Values from experiment

In the laboratory, UO2(OH)2 (α, uranyl bond, for U-O) shows a bond length of 1.71 Å.

According to lab measurements, CsF (for Cs-F, 298 K) has a bond length of 3.004 Å.

In the laboratory, PdSb2 (Pa-3, pyrite type, for Pd-Sb) shows a bond length of 2.67 Å.

In the laboratory, Ga2O3 (C2/m, β, Ga(1)-O(2) bond, tetrahedral Ga, for Ga-O) shows a bond length of 1.83 Å.

In the laboratory, Cs2Pt(CN)4Cl0.3 (spacing along Pt chain, for Pt-Pt) shows a bond length of 2.86 Å.

In the laboratory, RbPaF6 (mean of 10 neighbours, for Rb-F) shows a bond length of 2.96 Å.

In the laboratory, NbOBr2 (within metal-metal bonded pair, for Nb-Nb) shows a bond length of 3.12 Å.

In the laboratory, BaBiO3 (C2/m, type 1 polymorph, monoclinic I2/m, Bi2-O1 bond, for Bi-O, 298 K) shows a bond length of 2.129 Å.

According to lab measurements, CuBiS2 (Pnma, emplectite, for Bi-S) has a bond length of 2.55 Å.

In the laboratory, Rb2Bi4Se7 (short bonds in distorted Bi4-site octahedra, for Bi-Se) shows a bond length of 2.792 Å.

In the laboratory, CaBe2P2O8 (P21/c, hurlbutite, Be2-O4, for Be-O) shows a bond length of 1.58 Å.

In the laboratory, SnS (Cmcm, high-temperature phase, four bonds per Sn in a-c plane, for Sn-S) shows a bond length of 2.965 Å.

In the laboratory, BaFe12O19 (P63/mmc, magnetoplumbite, octahedral Fe(4)-O(3), for Fe-O) shows a bond length of 2.06 Å.

In the laboratory, Al2SiO5 (sillimanite, mean, tetrahedral Si site, for Si-O) shows a bond length of 1.627 Å.

In the laboratory, ZrB2 (P6/mmm, C32, for B-B) shows a bond length of 1.83 Å.

In the laboratory, GaS (hP8, for Ga-Ga) shows a bond length of 2.45 Å.

In the laboratory, Mg2SiO4 (Pnma, forsterite, mean over Mg(1) octahedron, for Mg-O, 803 K) shows a bond length of 2.105 Å.

According to lab measurements, CsAl(SO4)2(H2O)12 (mean, 12-coordinated Cs, for Cs-O) has a bond length of 3.41 Å.

According to lab measurements, CuBr (crystal value listed beside melt, for Cu-Br) has a bond length of 2.47 Å.

According to lab measurements, NaSCN (Pnma, for C-N, 81 K) has a bond length of 1.178 Å.

In the laboratory, MgO (from lattice constant, for Mg-O) shows a bond length of 2.11 Å.

In the laboratory, Tl4Pt(CN)4(CO3) (P4/mcc, intra-chain Pt-Pt stacking distance, for Pt-Pt) shows a bond length of 3.245 Å.

According to lab measurements, Cs (for Cs-Cs) has a bond length of 5.32 Å.

According to lab measurements, PtSb2 (Pa-3, pyrite, for Pt-Sb) has a bond length of 2.69 Å.

According to lab measurements, NH4HgCl3 (two nearest Cl neighbours, for Hg-Cl) has a bond length of 2.34 Å.

According to lab measurements, Fe78.6P21.6 (amorphous, for Fe-Fe) has a bond length of 2.618 Å.

According to lab measurements, Cs8Mo30S32 (R-3, within Mo(3) triangle, for Mo-Mo) has a bond length of 2.663 Å.

In the laboratory, PdAs2 (pyrite, for Pd-As) shows a bond length of 2.49 Å.

According to lab measurements, ZnSb (orthorhombic, for Zn-Zn) has a bond length of 2.82 Å.

According to lab measurements, Cd (for Cd-Cd, 294 K) has a bond length of 2.9788 Å.

According to lab measurements, BeCl2 (for Be-Cl) has a bond length of 2.026 Å.

According to lab measurements, Y3Si3O10(OH) (P21/c, monoclinic, P21/n, average over 8-coordinate Y3 site, for Y-O) has a bond length of 2.43 Å.